Q: What bond length has been measured for BaTiSi3O9 (benitoite, six equal Ba-O distances, for Ba-O)?
A: 2.77 Å.

Task: give the experimental result for AsO2 (As(V), tetrahedral, terminal O, for As-O).
Answer: bond length 1.61 Å

Task: give the experimental result for FeCuCr4S8 (Fd-3m, powder, spinel, octahedral site, disordered tetrahedral cations, for Cr-S).
Answer: bond length 2.399 Å

Q: What bond length has been measured for BaGe2As2 (P42mc, for Ge-As)?
A: 2.42 Å.